Measured properties

formula & method & unit cell \\
\hline
Pd3Pb2Se2 & experiment & a = 5.888 Å \\
KMnF3 (I4/mcm, tetragonal, below Tc1, pseudocubic perovskite subcell, 112 K) & experiment & a = 4.158 Å, c = 4.181 Å \\
TaBr5 (powder, orthorhombic) & experiment & b = 12.92 Å \\
LaCrO3 (orthorhombic) & experiment & c = 7.755 Å \\
Ca5(PO4)3F (fluorapatite, synthetic) & experiment & a = 9.367 Å, c = 6.884 Å \\
Pd5Sb3 (P63/mmc, NiAs type) & experiment & a = 4.45 Å \\
Na0.5Pb1.75GeSe4 (cubic, 173 K) & experiment & a = 14.662 Å \\
Na2Y8Si6O24(OH)2 (apatite, hydrothermally synthesized) & experiment & a = 9.34 Å, c = 6.78 Å \\
Mg2GeO4 (powder, 297.95 K) & experiment & a = 10.292 Å, b = 6.023 Å, c = 4.906 Å \\
CuInS2 (film, chalcopyrite, sphalerite subcell, spray-pyrolysed) & experiment & a = 5.51 Å \\
Y3FeB7 (Y3FeB7 type, 298 K) & experiment & c = 9.295 Å \\
Hf3Ni2Si3 (orthorhombic) & experiment & a = 3.831 Å, b = 9.862 Å, c = 13.003 Å \\
InFeMnO4 (R-3m, (1,1)-type) & experiment & a = 3.356 Å \\
TlBa2Ca2Cu3O8.5 (Tl1223) & experiment & a = 3.843 Å, c = 15.871 Å \\
Na2PbF6 (Na2SnF6 type) & experiment & a = 5.1 Å, b = 5.11 Å, c = 11.48 Å \\
(NH4)2PbFe(NO2)6 & experiment & a = 10.37 Å \\
K2Mn3(VO4)2CO3 (P63/m) & experiment & a = 5.201 Å, c = 22.406 Å \\
Cr2GaC (MAX phase) & experiment & a = 2.88 Å, c = 12.61 Å \\
Tl2Ba2Ca3Cu4O12 (I4/mmm, Tl2234, nominal composition) & experiment & a = 3.852 Å, c = 42 Å \\
Cu7GeS5I (F-43m) & experiment & a = 10.005 Å \\
AuSc (Pm-3m, CsCl type, 298 K) & experiment & a = 3.37 Å \\
CoMn2O4 (tetragonal spinel) & experiment & a = 8.1 Å \\
Mn4Y10S19 & experiment & a = 12.62 Å, b = 60.3 Å, c = 3.78 Å \\
H4(TiO)4(SiO4)3(H2O)8 (powder, cubic, pharmacosiderite type) & experiment & a = 7.821 Å \\
Co2MnAl (B2/L21, 298 K) & experiment & a = 5.756 Å \\
BaSc0.5U0.5O3 (Fm-3m, (NH4)3FeF6 type) & experiment & a = 8.49 Å \\
Ba(Pb0.33Nb0.67)O3 (perovskite) & experiment & a = 4.26 Å \\
CrSBr (100 K) & experiment & a = 4.738 Å, c = 7.927 Å \\
In2O3 (film, doped, 0.3 at.% Eu/In in spray solution) & experiment & a = 10.13 Å \\
Na91.7Si96Al96O384 (Fm-3c, LTA, Linde Type A, dehydrated zeolite) & experiment & a = 24.555 Å \\
Al4Cr (P63/mmc, μ, hexagonal) & experiment & c = 24.8 Å \\
K2Hg(BrO3)2(NO3)2 & experiment & a = 14.17 Å, b = 7.254 Å, c = 5.656 Å \\